Reported measurements

## Si (intrinsic doping conditions, for Si)
Experimental results
diffusion prefactor D0: 560 cm²/s

## Ge (for Li)
Experimental results
diffusion prefactor D0: 0.009 cm²/s